Researchers measured V3O5 (low-temperature phase, 298 K) and found that its unit cell is c = 9.854 Å.
Researchers measured NiSeO4 (powder, NiSO4 type, 537 K) and found that its unit cell is a = 5.412 Å, b = 8.105 Å, c = 6.404 Å.
Researchers measured BaAl2O4 (hexagonal) and found that its unit cell is c = 8.781 Å.
When Mn3O4 (γ, cubic) is measured, the unit cell is a = 8.7 Å.
Researchers measured (NO)2XeF8 and found that its unit cell is a = 8.914 Å, b = 5.945 Å, c = 12.83 Å.
When Na0.7CoO2 (P63/mmc, hexagonal) is measured, the unit cell is a = 2.833 Å, c = 10.88 Å.
Researchers measured NiSe2 (Pa-3, C2) and found that its unit cell is a = 5.973 Å.
Researchers measured U2IrC2 (I4/mmm, filled MoSi2 type) and found that its unit cell is a = 3.478 Å.
Researchers measured Bi2Sr1.5Ca1.5Cu2O8.22 (orthorhombic) and found that its unit cell is c = 30.618 Å.
Researchers measured Fe2O3 (maghemite (γ), cubic spinel cell edge, tetragonal vacancy superlattice ignored) and found that its unit cell is a = 8.34 Å.
Researchers measured EuB2O4 and found that its unit cell is a = 6.59 Å, b = 12.06 Å, c = 4.34 Å.
Researchers measured KCa4Si8O20(OH)(H2O)8 (P4/mnc, hydroxyapophyllite) and found that its unit cell is a = 8.978 Å, c = 15.83 Å.
When BaSm0.5Pa0.5O3 ((NH4)3FeF6 type) is measured, the unit cell is a = 8.792 Å.
Researchers measured Nb7P4 (monoclinic) and found that its unit cell is a = 14.95 Å, b = 3.44 Å, c = 13.85 Å.
When C3N4 (cubic (c-C3N4), recovered to ambient conditions after high-pressure synthesis) is measured, the unit cell is a = 3.878 Å.
When ErCrO3 (orthorhombic) is measured, the unit cell is c = 7.519 Å.
Researchers measured UO2 (Fm-3m, fluorite) and found that its unit cell is a = 5.468 Å.
Researchers measured KZnF3 (perovskite-type) and found that its unit cell is a = 4.055 Å.
When GdOBr is measured, the unit cell is a = 3.895 Å, c = 8.116 Å.
When CrN (fcc metal lattice, 298 K) is measured, the unit cell is a = 4.14 Å.
Researchers measured AgFe2S3 (sternbergite) and found that its unit cell is a = 6.615 Å, b = 11.639 Å, c = 12.693 Å.
Researchers measured Se (P3121, γ-Se (gray, hexagonal)) and found that its unit cell is a = 4.365 Å, c = 4.958 Å.
When CaHfO3 (orthorhombic perovskite) is measured, the unit cell is a = 5.568 Å, b = 5.732 Å, c = 7.984 Å.
Researchers measured La0.5Er1.5PbSi2S8 (trigonal) and found that its unit cell is a = 8.882 Å, c = 26.108 Å.